Experimental results

According to lab measurements, TmH3 (for Tm) has an effective paramagnetic moment of 7.5 μB.
According to lab measurements, NaCrS2 (R-3m, α-NaFeO2 type, from Curie-Weiss law, for Cr) has an effective paramagnetic moment of 3.7 μB.
In the laboratory, ErPd2Si (Pnma, Fe3C type, for Er) shows an effective paramagnetic moment of 9.48 μB.
In the laboratory, Cs2AgF6 (Fm-3m, K2PtCl6 type, for Ag) shows an effective paramagnetic moment of 1.39 μB.
In the laboratory, K3TiF6 (for Ti, 233 K) shows an effective paramagnetic moment of 1.7 μB.
According to lab measurements, UBi2 (for U) has an effective paramagnetic moment of 3.4 μB.
In the laboratory, GdNiGe2 (Cmcm, CeNiSi2 type, for Gd) shows an effective paramagnetic moment of 8.6 μB.
In the laboratory, Ce (Fm-3m, γ (fcc), approximate local moment, for Ce) shows an effective paramagnetic moment of 2.5 μB.
In the laboratory, YCo2Al2B (Curie-Weiss fit above 100 K, for Co) shows an effective paramagnetic moment of 1.42 μB.
In the laboratory, Fe1.22Sb (P63/mmc, Ni2In type, for Fe) shows an effective paramagnetic moment of 2.7 μB.
In the laboratory, NdS (apparent moment at ordinary temperatures, for Nd) shows an effective paramagnetic moment of 3.62 μB.
According to lab measurements, BaNiN (from Curie-Weiss fit, for Ni) has an effective paramagnetic moment of 1 μB.
In the laboratory, Pr0.75Dy0.25Ni2B2C (average per rare-earth atom) shows an effective paramagnetic moment of 5.93 μB.
According to lab measurements, RbNiCl3 (Curie-Weiss, for Ni) has an effective paramagnetic moment of 3.48 μB.
In the laboratory, Cs2CoF6 (Fm-3m, K2PtCl6 type, for Co, 90 K) shows an effective paramagnetic moment of 2.46 μB.
In the laboratory, GdZn2 (Imma, KHg2 type, for Gd) shows an effective paramagnetic moment of 8.48 μB.
In the laboratory, CeGa2 (P6/mmm, AlB2 type, fit above about 73 K, for Ce) shows an effective paramagnetic moment of 2.76 μB.
In the laboratory, ErCoSn (Pnma, TiNiSi type, for Er) shows an effective paramagnetic moment of 9.55 μB.
In the laboratory, Mn3Ge2 (for Mn) shows an effective paramagnetic moment of 2.5 μB.
In the laboratory, Dy0.4Er0.6Al2 (average per rare-earth atom) shows an effective paramagnetic moment of 10 μB.
According to lab measurements, V3O5 (metallic phase above the 430 K transition, Van Vleck term subtracted, for V, 430 to 500 K) has an effective paramagnetic moment of 2.06 μB.
In the laboratory, FeBr2 (CdI2 type, for Fe, 295 K) shows an effective paramagnetic moment of 5.71 μB.
In the laboratory, NaOsF6 (for Os, 298 K) shows an effective paramagnetic moment of 3.05 μB.
According to lab measurements, Nd2(SO4)3 (for Nd) has an effective paramagnetic moment of 3.69 μB.